Measured properties

Experiment gives Lu (in the basal plane, 200 K) a thermal conductivity of 15 W/(m K).
Experiment gives Ag (mean over 0-100 C, 273 to 373 K) a thermal conductivity of 425 W/(m K).
Experiments find that B (77 K) has a thermal conductivity of 270 W/(m K).
Experiment gives CaF2 (cubic, 293 K) a thermal conductivity of 8.4 W/(m K).
Experiment gives Bi (83 K) a thermal conductivity of 25.586 W/(m K).
Experiments find that Au (298 K) has a thermal conductivity of 288 W/(m K).
Experiment gives NaCl (Fm-3m, NaCl structure, 298 K) a thermal conductivity of 6.02 W/(m K).
Experiment gives Y2.7Yb0.3Ga5O12 (Ia-3d, garnet, 10 at% Yb-doped) a thermal conductivity of 3.47 W/(m K).
Experiments find that Al6Si2O13 (ceramic, mullite, 373 K) has a thermal conductivity of 6.28 W/(m K).
Experiment gives WS2 (monolayer, CVD single layer, approximate, in the basal plane, 300 K) a thermal conductivity of 32 W/(m K).
Experiment gives Si (film, polysilicon, 300 K) a thermal conductivity of 34 W/(m K).
Experiment gives BaCu1.9Ag0.1Te2 (300 K) a thermal conductivity of 0.6 W/(m K).
Experiment gives ZrB2 (ceramic, sample density 5.49 g/cm3, 2273 K) a thermal conductivity of 44 W/(m K).
Experiments find that PbTiO3 has a thermal conductivity of 2 W/(m K).
Experiment gives Ca0.9Yb0.1MnO3 (polycrystal, 1000 K) a thermal conductivity of 1.6 W/(m K).
Experiments find that NaCl (Fm-3m, 1000 K) has a thermal conductivity of 1.5 W/(m K).
Experiments find that CaCl2(H2O)6 has a thermal conductivity of 1.08 W/(m K).
Experiments find that Ge (1e+14 carriers per cm³, Cu-doped, 273 K) has a thermal conductivity of 70 W/(m K).
Experiment gives TiH1.75 (323 K) a thermal conductivity of 19.7 W/(m K).
Experiments find that Ag2Se (β, total, 298 K) has a thermal conductivity of 1.1 W/(m K).
Experiment gives MgAl2O4 (1273 K) a thermal conductivity of 5.86 W/(m K).
Experiments find that W (polycrystal, 293 K) has a thermal conductivity of 179 W/(m K).
Experiment gives KCl (373 K) a thermal conductivity of 6.3 W/(m K).
Experiments find that Cu0.706Zn0.294 (70 wt% Cu, 30 wt% Zn brass, 293 K) has a thermal conductivity of 111 W/(m K).